{"formula": "Ba3Si4Ta6O23 (P-62m, shortest Si-O, bridging O(1), for Si-O)", "source": "experimental", "bond length [Å]": 1.59}
{"formula": "VNCl4 (P-1, triclinic, for N-Cl)", "source": "experimental", "bond length [Å]": 1.59}
{"formula": "HgMo6Cl14 (powder, for Mo-Mo)", "source": "experimental", "bond length [Å]": 2.62}
{"formula": "CaC2 (tetragonal CaC2 type, for C-C, 298 K)", "source": "experimental", "bond length [Å]": 1.2}
{"formula": "NiS2 (Pa-3, powder, pyrite type, for Ni-S)", "source": "experimental", "bond length [Å]": 2.396}
{"formula": "Si2ON2 (orthorhombic, for Si-O)", "source": "experimental", "bond length [Å]": 1.645}
{"formula": "BaFe12O19 (P63/mmc, magnetoplumbite, octahedral Fe(5)-O(2), for Fe-O)", "source": "experimental", "bond length [Å]": 2.091}
{"formula": "Gd3Cl6N (average distance, for Gd-N)", "source": "experimental", "bond length [Å]": 2.27}
{"formula": "NH2OH (solid, for N-O)", "source": "experimental", "bond length [Å]": 1.47}
{"formula": "Cd2Bi2O4I2 (for Cd-I)", "source": "experimental", "bond length [Å]": 3.52}
{"formula": "Ce3Co11B4 (P6/mmm, Ce3Co11B4 type, for Ce-B)", "source": "experimental", "bond length [Å]": 2.92}
{"formula": "Mg2Al4Si5O18 (Cccm, cordierite, mean over T1-6 tetrahedral site, for Si-O)", "source": "experimental", "bond length [Å]": 1.626}